Measured properties

Researchers measured Ti3GeC2 (312 MAX phase) and found that its Young's modulus is 343 GPa. When NaAlSi3O8 (P-1, polycrystal, albite, quasi-isotropic average) is measured, the Young's modulus is 70 GPa. Researchers measured P2O5 (amorphous) and found that its Young's modulus is 31.1 GPa. Researchers measured Hg (solid, 83 K) and found that its Young's modulus is 27.4 GPa. When MoS2 (film, sputtered ~105 nm film on SiO2, vertically aligned crystallites, 0-90 nm depth, 298 K) is measured, the Young's modulus is 136 GPa. Researchers measured SiC (ceramic, sintered, density 3.13 g/cm3) and found that its Young's modulus is 410 GPa. Researchers measured Cu and found that its Young's modulus is 128 GPa. When BaTiO3 (Y33 component, along c) is measured, the Young's modulus is 67 GPa. Researchers measured Au (fcc) and found that its Young's modulus is 83 GPa. When Ti (P63/mmc, polycrystal, α (hcp), commercially pure grade 2, about 99.2% Ti) is measured, the Young's modulus is 105 GPa. When Au (polycrystal, cast block, average over directions) is measured, the Young's modulus is 74.3 GPa. Researchers measured ZrBe13 (266 K) and found that its Young's modulus is 324 GPa. Researchers measured Al6Si2O13 (ceramic, mullite, approximate, whisker-free matrix) and found that its Young's modulus is 220 GPa. Researchers measured Al2O3 (ceramic, α, sintered, residual glass phase) and found that its Young's modulus is 376 GPa. Researchers measured Si3N4 (whisker, tensile along whisker axis) and found that its Young's modulus is 380 GPa. When ZrC (approximate) is measured, the Young's modulus is 440 GPa. Researchers measured Ta (polycrystal, indentation modulus, nanocrystalline, 170 nm grains, hot-pressed mechanically milled powder) and found that its Young's modulus is 164 GPa. When Al2O3 (ceramic, sintered, 95% dense) is measured, the Young's modulus is 365 GPa. When SiC (ceramic, pressureless sintered, density 3163 kg/m3) is measured, the Young's modulus is 423 GPa. Researchers measured Nd and found that its Young's modulus is 42.2 GPa. Researchers measured SiC (ceramic, hot-pressed, Al-doped, density 3.20 g/cm3) and found that its Young's modulus is 450 GPa. When InSb (I, along [100], 300 K) is measured, the Young's modulus is 42.9 GPa. When Mo is measured, the Young's modulus is 350 GPa. When Al2O3 (R-3c, polycrystal, corundum, 298 K) is measured, the Young's modulus is 403 GPa. When Fe (polycrystal, drawn rod) is measured, the Young's modulus is 212.61 GPa. When Cu is measured, the Young's modulus is 122.7 GPa. When Be (P63/mmc, hcp) is measured, the Young's modulus is 293 GPa. When CsI (Pm-3m, polycrystal, CsCl structure, Voigt-Reuss-Hill average of single-crystal constants, 298 K) is measured, the Young's modulus is 18 GPa. When GaP (computed from single-crystal stiffnesses, along [111]) is measured, the Young's modulus is 166.9 GPa. When SiC (cubic, whisker, along its axis) is measured, the Young's modulus is 580 GPa. Researchers measured Zr (hcp) and found that its Young's modulus is 95.5 GPa. Researchers measured MgAl2O4 (ceramic) and found that its Young's modulus is 258 GPa.